Experimental results

Researchers measured Cs2Mn(SO4)2(H2O)6 (P21/c, at 589.3 nm, Tutton salt, least principal value, 298 K) and found that its refractive index is 1.5.
Researchers measured Na6P2Mo5O23(H2O)14 (at 589 nm, greatest principal value) and found that its refractive index is 1.7.
Researchers measured GaAs (at 1030 nm) and found that its refractive index is 3.5.
When ZnS (P63mc, at 633 nm, wurtzite, in the basal plane) is measured, the refractive index is 2.3.
Researchers measured MgCl2(H2O)6 (at 589 nm, least principal value) and found that its refractive index is 1.5.
When NaCaAlF6(H2O) (C2/c, at 589 nm, pachnolite, least principal value) is measured, the refractive index is 1.4.
Researchers measured (NH4)2FeCl5(H2O) (at 589 nm, orthorhombic, anisotropic crystal) and found that its refractive index is 1.8.
Researchers measured Mg3.5Al9Si1.5O20 (P21/c, at 589 nm, sapphirine, middle principal value) and found that its refractive index is 1.7.
When Hg2(OH)2(NO3)2(H2O) (at 589 nm, middle principal value) is measured, the refractive index is 1.7.
When Mg6(OH)8Si4O10 (at 589 nm, chrysotile, greatest principal value) is measured, the refractive index is 1.6.
Researchers measured Al2O3 (film, at 633 nm, γ, rf sputtered without substrate bias, annealed, polycrystalline) and found that its refractive index is 1.7.
When BeAl2O4 (Cr3+ doped, in 700-830 nm laser band, along a) is measured, the refractive index is 1.7.